{"formula": "Al2O3 (film)", "source": "lab-measured", "electron affinity [eV]": 2.58}
{"formula": "Si ((111) face)", "source": "lab-measured", "electron affinity [eV]": 4.01}
{"formula": "ZnO (n-type, depends on adsorbed gases)", "source": "lab-measured", "electron affinity [eV]": 3.7}
{"formula": "Se (amorphous)", "source": "lab-measured", "electron affinity [eV]": 4.3}
{"formula": "SnO2", "source": "lab-measured", "electron affinity [eV]": 4.22}
{"formula": "InP (cubic)", "source": "lab-measured", "electron affinity [eV]": 4.4}
{"formula": "SiO2 (amorphous, film, thermally grown on Si, from band diagram combining photoemission data)", "source": "lab-measured", "electron affinity [eV]": 0.9}
{"formula": "InAs", "source": "lab-measured", "electron affinity [eV]": 4.54}